Laboratory data

| composition | diffusion prefactor D0 [cm²/s], experimental |
|---|---|
| Be (polycrystal, for Be, 923 to 1473 K) | 0.36 |
| Er (hexagonal, for Er, along c) | 3.71 |
| Fe0.8185Mn0.1815 (polycrystal, for Fe, 1263 to 1573 K) | 0.64 |
| Fe (Fm-3m, γ, fcc, bulk self-diffusion, for Fe) | 0.18 |
| Na2Si9O19 (amorphous, glass, self-diffusion, for Na, 543 to 743 K) | 0.0103 |
| Ni (above Curie temperature, small H concentration, for H) | 0.0069 |
| CaO (intrinsic, in argon, for Ca, 1738 to 2033 K) | 0.0001125 |
| Ni (polycrystal, for Ni, 1258 to 1578 K) | 3.44 |